Values from experiment

composition & method & unit cell \\
\hline
PbI2 (P63mc, 4H) & experiment & a = 4.56 Å, c = 13.96 Å \\